[experimental] EuTe (Fm-3m, rock salt): Curie-Weiss temperature = -4 K
[experimental] C6Eu (stage-1 graphite intercalation compound, uncertainty 5 K, in the basal plane): Curie-Weiss temperature = 1 K
[experimental] FeO (fcc Fe lattice): Curie-Weiss temperature = -570 K
[experimental] CeScO3 (Pnma, orthorhombic, Pnma, Curie-Weiss fit 100-250 K): Curie-Weiss temperature = -50 K
[experimental] HoPdSb (F-43m, MgAgAs type): Curie-Weiss temperature = -7 K
[experimental] GdSi2 (approximate, fit 50-300 K): Curie-Weiss temperature = -28 K
[experimental] Ti8O15 (Curie-Weiss fit with temperature-independent term, above the transition up to 500 K): Curie-Weiss temperature = -55.22 K
[experimental] NiMnGaO4 (spinel): Curie-Weiss temperature = -150 K